Experimental results

As measured, Cu2CdSiSe4 (orthorhombic, low-temperature modification) is found to have a unit cell of c = 6.56 Å.
CaIrO3 (powder, post-perovskite, 295 K) was studied experimentally, and its unit cell equals a = 3.14 Å, b = 9.88 Å, c = 7.3 Å.
As measured, K5Eu2FSi4O13 is found to have a unit cell of a = 7.18 Å, b = 5.8 Å, c = 18.17 Å.
As measured, AgBi3S5 (pavonite, A2/m setting) is found to have a unit cell of a = 16.34 Å, b = 4.03 Å, c = 13.35 Å.
As measured, TiTe (NiAs type) is found to have a unit cell of a = 3.84 Å.
Li0.2Zn0.9Mn0.3Cr1.6O4 (Fd-3m, cubic spinel) was studied experimentally, and its unit cell equals a = 8.32 Å.
(Ba0.7Sr0.3)0.995Nd0.005Ti0.99Mn0.01O3 (P4mm, ceramic, tetragonal perovskite) was studied experimentally, and its unit cell equals a = 3.97 Å, c = 3.97 Å.
PuH3 (P63/mmc, PuH3 type, hexagonal) was studied experimentally, and its unit cell equals a = 3.78 Å, c = 6.76 Å.